## C (diamond, donor, for P)
Experimental results
defect level below the conduction band: 590 meV

## Si (donor, for Li)
Experimental results
defect level below the conduction band: 33 meV

## Si (donor, ground state 1s(A1), for Sb, 10 K)
Experimental results
defect level below the conduction band: 43 meV

## Ge (for Pt)
Experimental results
defect level below the conduction band: 200 meV

## GaAs (donor, optical activation energy, slightly doped, for Te)
Experimental results
defect level below the conduction band: 5.2 meV

## In2O3 (donor, low donor concentration limit, for O vacancy)
Experimental results
defect level below the conduction band: 93 meV

## GaP (donor, P site, for Se, 2 K)
Experimental results
defect level below the conduction band: 105 meV

## ZnO (shallow donor, for Ga)
Experimental results
defect level below the conduction band: 55 meV

## Si (donor, for Ti)
Experimental results
defect level below the conduction band: 290 meV

## Si (donor, 1s(A1) ground state, for As)
Experimental results
defect level below the conduction band: 54 meV

## GaAs (donor, on Ga site, for Si)
Experimental results
defect level below the conduction band: 5.8 meV

## FeSi2 (Cmce, β, donor, Fe site, second of two levels, for Ni)
Experimental results
defect level below the conduction band: 150 meV

## SiC (P63mc, 6H, donor, cubic (k1) carbon site, for N)
Experimental results
defect level below the conduction band: 138 meV

## Si (donor, for Bi)
Experimental results
defect level below the conduction band: 71 meV

## GaP (for Sn)
Experimental results
defect level below the conduction band: 66 meV

## Si (donor (0/+), bond-centred H, electron emission activation energy, for H)
Experimental results
defect level below the conduction band: 175 meV